Reported measurements

CdSe by measurement -> exciton binding energy 15.25 meV